By experiment, one obtains for Cs (oC16, to hP4, La type (dhcp), 298 K) a transition pressure of 72 GPa.
Measurements on Hg (hR1, to tI2 (Pa type), 298 K) yield a transition pressure of 3.4 GPa.
By experiment, one obtains for CaMg(CO3)2 (dolomite, to triclinic dolomite-II, on compression, 298 K) a transition pressure of 17 GPa.
By experiment, one obtains for ZnO (P63mc, wurtzite, to rock-salt structure) a transition pressure of 9.5 GPa.
Measurements on KBr (Fm-3m, NaCl type, to CsCl type (coordination 6 to 8)) yield a transition pressure of 1.75 GPa.
By experiment, one obtains for DyAs (Fm-3m, NaCl type, to CsCl-type structure, 298 K) a transition pressure of 48 GPa.
By experiment, one obtains for Ba (on increasing pressure, transition above the I-II one, 298 K) a transition pressure of 12.3 GPa.
By experiment, one obtains for TeO2 (to PbCl2 type, coordination 9) a transition pressure of 12 GPa.
Measurements on CaSiO3 (to cubic perovskite-type structure, approximate) yield a transition pressure of 15 GPa.
Measurements on CsPbBr3 (Pnma, orthorhombic Pbnm, to isostructural orthorhombic Pbnm phase) yield a transition pressure of 1.2 GPa.
By experiment, one obtains for Xe (solid, to metallic state) a transition pressure of 132 GPa.
Measurements on KNO3 (between modifications II and III, 393 K) yield a transition pressure of 0.05 GPa.
By experiment, one obtains for FeO (cubic, magnetic ordering transition, paramagnetic to partially magnetic, structure stays cubic, 298 K) a transition pressure of 4.7 GPa.
By experiment, one obtains for CdGa2Se4 (I-4, powder, defect chalcopyrite, to disordered rock-salt structure, 298 K) a transition pressure of 21 GPa.
By experiment, one obtains for CO2 (I, to phase III (orthorhombic), majority of experiments) a transition pressure of 12 GPa.
By experiment, one obtains for CsMnO4 (I, to II, 273 K) a transition pressure of 1.59 GPa.
Measurements on Tb (hP2 (Mg type), to hR3 (Sm type), 298 K) yield a transition pressure of 3 GPa.
By experiment, one obtains for Ge (γ (hP1, BiIn type), to δ, hP4) a transition pressure of 106 GPa.
By experiment, one obtains for CdGa2Se4 (defect chalcopyrite, to disordered rock salt, approximate) a transition pressure of 18 GPa.
Measurements on H2O (ice I, to ice III, 223.15 K) yield a transition pressure of 0.2161 GPa.
By experiment, one obtains for AgNO3 (I-II transition, 273 K) a transition pressure of 0.9581 GPa.
By experiment, one obtains for KCl (Fm-3m, NaCl type, to CsCl structure, 293 to 473 K) a transition pressure of 1.9613 GPa.
Measurements on La1.88Sr0.12CuO4 (orthorhombic (OMT), to tetragonal THT (K2NiF4 type), low-temperature limit, quasi-hydrostatic, approximate) yield a transition pressure of 1.5 GPa.
By experiment, one obtains for Y (dhcp, to fcc, 298 K) a transition pressure of 46 GPa.